Measured properties

In the laboratory, W (Im-3m, bcc) shows an elastic constant C11 of 533 GPa.
According to lab measurements, La2CuO4 (297 K) has an elastic constant C11 of 172 GPa.
In the laboratory, Ir (Fm-3m, fcc, adiabatic, 298 K) shows an elastic constant C11 of 600 GPa.
According to lab measurements, MgSiO3 (perovskite) has an elastic constant C11 of 482 GPa.
In the laboratory, CaMoO4 (tetragonal, 293 K) shows an elastic constant C11 of 144 GPa.
According to lab measurements, LiH (7Li isotope, adiabatic, 298 K) has an elastic constant C11 of 64 GPa.
In the laboratory, Hf (P63/mmc, α, hcp, adiabatic, 298 K) shows an elastic constant C11 of 181 GPa.
According to lab measurements, K (low reliability, 298 K) has an elastic constant C11 of 3.7 GPa.
In the laboratory, Li2SO4(H2O) shows an elastic constant C11 of 55 GPa.
According to lab measurements, Mg0.9865In0.0135 (P63/mmc, hcp, adiabatic, 298 K) has an elastic constant C11 of 60 GPa.
In the laboratory, Al2O3 (sapphire, synthetic, 293 K) shows an elastic constant C11 of 497 GPa.
In the laboratory, Lu (P63/mmc, hcp, 77.2 K) shows an elastic constant C11 of 90 GPa.
According to lab measurements, LiBr (300 K) has an elastic constant C11 of 39 GPa.
According to lab measurements, HgS (cinnabar) has an elastic constant C11 of 35 GPa.